## SiC (R3m, 15R, acceptor, h-site, for Ga, 4 K)
Lab-measured results
defect level above the valence band: 300 meV

## Si (acceptor-like, thermal activation energy, tentative attribution, for Zn-B complex)
Lab-measured results
defect level above the valence band: 167 meV

## GaAs (acceptor, C on As site, for C)
Lab-measured results
defect level above the valence band: 26 meV

## ZnO (acceptor, Zn site, for Li)
Lab-measured results
defect level above the valence band: 280 meV